When TaSe2 (3R) is measured, the unit cell is c = 19.21 Å.
When Fe3O4 (Fd-3m, magnetite, as-grown, vacancy concentration 2.6e20 cm-3) is measured, the unit cell is a = 8.397 Å.
When Al2O3 (Fd-3m, γ, defect spinel) is measured, the unit cell is a = 7.905 Å.
Researchers measured NdFeO3 (293 K) and found that its unit cell is a = 5.453 Å, b = 5.584 Å, c = 7.768 Å.
When Ca2ThSi8O20 (I422, ekanite) is measured, the unit cell is a = 7.483 Å, c = 14.893 Å.
When Mn2O3 (I41/amd, gamma, large spinel-type cell) is measured, the unit cell is a = 8.15 Å, c = 9.44 Å.
Researchers measured K2.9Ba4.9Si46 (Si46 clathrate) and found that its unit cell is a = 10.273 Å.
When PbAl12O19 (P63/mmc, magnetoplumbite, along c) is measured, the unit cell is c = 22.033 Å.